## NH4MgAsO4(H2O)6 (288 to 298 K)
Measured results
density: 1.93 g/cm³

## H10Mn8Si7O27 (bementite)
Measured results
density: 2.981 g/cm³